Experimental results

| formula | density [g/cm³], measured |
|---|---|
| Al2O3 (ceramic, 99.9% Al2O3 ceramic) | 3.96 |
| Mg(OH)2 (brucite, typical value for natural mineral) | 2.39 |
| CaMoO4 (tetragonal, X-ray density) | 4.255 |
| Si3N4 | 3.184 |
| SiO2 (quartz, brown (smoky) quartz variety) | 2.65 |
| KCl (X-ray density from lattice constant) | 1.9881 |
| HIO3 (273 K) | 4.629 |
| PrFeO3 (Pnma, X-ray density) | 6.82 |